Values from experiment

In the laboratory, Si (interstitial diffusion, for Li) shows an activation energy of diffusion of 0.66 eV.
In the laboratory, W (bcc, for W) shows an activation energy of diffusion of 5.45 eV.